formula & method & cohesive energy [kJ/mol] \\
\hline
La (enthalpy of atomization at 298 K, 298 K) & experiment & 427 \\
S (heat of atomisation) & experiment & 280 \\
Cr (standard enthalpy of atomisation at 298 K, 298 K) & experiment & 396.6 \\
HgS (enthalpy of atomisation at 298.15 K, 298.15 K) & experiment & 398.3 \\
Zn (heat of sublimation) & experiment & 126 \\
Tl (enthalpy of atomisation of the solid metal) & experiment & 180 \\
La (atomisation enthalpy at 298.15 K, 298 K) & experiment & 431 \\
Zr (P63/mmc, hcp) & experiment & 609.6 \\
Pt (atomization enthalpy at 0 K, 0 K) & experiment & 564 \\
Mg (enthalpy of atomization) & experiment & 150 \\
Re (hcp, enthalpy of atomisation at 298 K, 298 K) & experiment & 776 \\
V (enthalpy of atomization from standard state, 298 K) & experiment & 515 \\
Hf (enthalpy of atomization at 298 K, from standard state, 298 K) & experiment & 619 \\
TiO2 (atomisation enthalpy at 298 K, 298 K) & experiment & 1913 \\
Ag (standard enthalpy of atomisation, 298 K) & experiment & 285 \\
In & experiment & 241 \\